As measured, VCl2 (298 K) is found to have a standard entropy of 97.07 J/(mol K). Ca(NO3)2(H2O)2 (298 K) was studied experimentally, and its standard entropy equals 269.4 J/(mol K). As measured, CoO (298 K) is found to have a standard entropy of 52.75 J/(mol K). As measured, Zr (α, 298 K) is found to have a standard entropy of 38.91 J/(mol K). NH4VO3 (298 K) was studied experimentally, and its standard entropy equals 140.7 J/(mol K). As measured, CuSO4(H2O) (monoclinic, 298 K) is found to have a standard entropy of 149.7 J/(mol K). MnSO4 (orthorhombic, 298 K) was studied experimentally, and its standard entropy equals 112.3 J/(mol K). Fe3O4 (magnetite, 298 K) was studied experimentally, and its standard entropy equals 146.44 J/(mol K). As measured, VOSO4 (298 K) is found to have a standard entropy of 108 J/(mol K). H4SiO4 (298.15 K) was studied experimentally, and its standard entropy equals 190.04 J/(mol K). CuS (P63/mmc, covellite, 298 K) was studied experimentally, and its standard entropy equals 67.4 J/(mol K). Ca3V2O8 (298 K) was studied experimentally, and its standard entropy equals 274.89 J/(mol K). CaSiO3 (wollastonite, 298 K) was studied experimentally, and its standard entropy equals 83.1 J/(mol K). As measured, Ag8SnSe6 (α, 298 K) is found to have a standard entropy of 695.5 J/(mol K). As measured, AlF3 (298 K) is found to have a standard entropy of 66.44 J/(mol K). Sm (298 K) was studied experimentally, and its standard entropy equals 69.58 J/(mol K). AgTlTe2 (298 K) was studied experimentally, and its standard entropy equals 199.9 J/(mol K). Co (298.15 K) was studied experimentally, and its standard entropy equals 30.07 J/(mol K). As measured, ZrO2 (monoclinic, 298 K) is found to have a standard entropy of 50.367 J/(mol K). As measured, ZnBr2 is found to have a standard entropy of 138.49 J/(mol K). Li (Im-3m, bcc, 298 K) was studied experimentally, and its standard entropy equals 28 J/(mol K). Fe(OH)2 (precipitate, 298 K) was studied experimentally, and its standard entropy equals 88 J/(mol K). As measured, Co (298 K) is found to have a standard entropy of 30 J/(mol K). As measured, BaBr2 (orthorhombic, 298 K) is found to have a standard entropy of 148.5 J/(mol K).